Researchers measured SnSO4 (relative to SnO2, for Sn) and found that its isomer shift is 3.99 mm/s.

When LaFe4P12 (Im-3, filled skutterudite, relative to Fe, for Fe, 77 K) is measured, the isomer shift is 0.14 mm/s.

When (NH4)2FeCl5(H2O) (relative to Fe metal at room temperature, for Fe, 300 K) is measured, the isomer shift is 0.42 mm/s.

When FeF3 (relative to alpha-Fe, for Fe, 298 K) is measured, the isomer shift is 0.48 mm/s.

When AuIn2 (relative to 197Au in Pt source, for Au) is measured, the isomer shift is 3.49 mm/s.

When (Ca0.98Na0.03)(Mg0.68Al0.16Fe0.10Ti0.04)(Si1.77Al0.23)O6 (C2/c, powder, diopside, Fe3+, against alpha-Fe, for Fe, 470 K) is measured, the isomer shift is 0.26 mm/s.

Researchers measured SnIBr (against alpha-Sn, for Sn, 80 K) and found that its isomer shift is 1.66 mm/s.

Researchers measured NH4FeF4 (powder, relative to α-Fe at room temperature, for Fe, 293 K) and found that its isomer shift is 0.44 mm/s.

When Fe2O3 (R-3c, powder, hematite, relative to alpha-Fe; hematite in coal coke, sample L02, for Fe, 298 K) is measured, the isomer shift is 0.368 mm/s.

When CuSnF6 (relative to β-Sn, for Sn) is measured, the isomer shift is -3.05 mm/s.

When Sm2Fe17N2.6 (18f site, relative to room-temperature alpha-iron, for Fe, 85 K) is measured, the isomer shift is 0.144 mm/s.

When Na5Fe3F14 (γ, relative to α-Fe at 300 K, for Fe, 293 K) is measured, the isomer shift is 0.424 mm/s.

When Fe2(SO4)3 (powder, rhombohedral, against metallic iron, for Fe, 298 K) is measured, the isomer shift is 0.49 mm/s.

When Eu2O3 (151Eu, against EuF3.2H2O, for Eu) is measured, the isomer shift is 1.06 mm/s.

Researchers measured ICl (relative to ZnTe source, for I) and found that its isomer shift is 1.73 mm/s.

Researchers measured EuSn (against Eu2O3, for Eu, 4.2 K) and found that its isomer shift is -12 mm/s.

Researchers measured FeOOH (powder, lepidocrocite (γ), relative to α-Fe; in mixture with green rust, for Fe, 298 K) and found that its isomer shift is 0.38 mm/s.

Researchers measured K4Fe(CN)6(H2O)3 (relative to stainless steel, for Fe) and found that its isomer shift is 0.083 mm/s.

Researchers measured V2O3 (polycrystal, relative to iron metal, 57Fe-doped sample, for Fe, 77 K) and found that its isomer shift is 0.64 mm/s.

When Fe3S4 (thiospinel, centre shift vs Fe, tetrahedral Fe3+, for Fe, 298 K) is measured, the isomer shift is 0.26 mm/s.

When Sn0.17TaS2 (relative to BaSnO3, for Sn, 300 K) is measured, the isomer shift is 4.08 mm/s.

When K2TeO3 (against 125I/Cu, for Te) is measured, the isomer shift is 0.14 mm/s.

When Sn (β, centre shift relative to SnO2 (BaSnO3), for Sn) is measured, the isomer shift is 2.7 mm/s.

When Fe7S8 (monoclinic pyrrhotite, relative to metallic Fe, 22.9 T sextet, for Fe, 80 K) is measured, the isomer shift is 0.77 mm/s.